Reported measurements

[measured] Tl2Ba2Ca2Cu3O10 (polycrystal, Tl-2223, in multiphase sample, final anneal 905 C in sealed tube): unit cell = a = 3.865 Å, c = 35.32 Å
[measured] Ga3Cs (I-4m2, Ga3Rb type): unit cell = c = 15.314 Å
[measured] Al2SiO5 (sillimanite): unit cell = a = 7.488 Å, b = 7.681 Å, c = 5.777 Å
[measured] Be (P63/mmc, hcp, 298 K): unit cell = a = 2.27 Å, c = 3.59 Å
[measured] Ru (hcp): unit cell = a = 2.699 Å, c = 4.273 Å
[measured] Ca3Co4O9 (ceramic, misfit-layered, b2 of two misfit sublattices): unit cell = b = 2.808 Å
[measured] Ca0.5Th0.5AsO4 (I41/amd, zircon): unit cell = a = 7.197 Å, c = 6.424 Å
[measured] Cu2ZnSiS4 (orthorhombic, wurtzite-derived): unit cell = c = 6.13 Å
[measured] LiZn (Fd-3m, NaTl type): unit cell = a = 6.21 Å
[measured] Fe6.78S8 (pyrrhotite-4C, 100 K): unit cell = a = 22.678 Å, b = 3.413 Å, c = 5.908 Å
[measured] SmRh1.2Sn4.3 (phase I, primitive cubic): unit cell = a = 9.657 Å
[measured] BiCrO3 (triclinic perovskite): unit cell = a = 3.9 Å, b = 3.87 Å, c = 3.9 Å
[measured] Al13Co4 (τ4-Al13Co4, monoclinic, nanodomains intergrown with τ2 phase): unit cell = a = 104 Å, c = 84 Å
[measured] Cr2O3 (R-3c, corundum, 298 K): unit cell = a = 4.961 Å
[measured] Fe4PrB4 (tetragonal): unit cell = a = 7.1 Å, c = 27.4 Å
[measured] Sr3Ru2O7 (I4/mmm, Sr3Ti2O7 type): unit cell = a = 3.89 Å, c = 20.552 Å
[measured] GdCo3B2 (P6/mmm, 298 K): unit cell = c = 3.022 Å
[measured] Pr9K(SiO4)6O2 (P63/m, apatite type): unit cell = a = 9.647 Å
[measured] AlTh2 (I4/mcm, CuAl2 type): unit cell = a = 7.616 Å, c = 5.861 Å
[measured] Pr2O2S (P-3m1, powder): unit cell = a = 3.968 Å, c = 6.786 Å
[measured] CoAl0.5Fe1.5O4 (Fd-3m, powder, cubic spinel, 298 K): unit cell = a = 8.339 Å
[measured] Nb3Au (Pm-3n, A15, arc-melted, annealed 1 week at 1400 C): unit cell = a = 5.203 Å
[measured] Co(OH)2 (α, unstable modification): unit cell = a = 3.1 Å, c = 8 Å
[measured] CdYb2S4 (Fd-3m, spinel): unit cell = a = 11.04 Å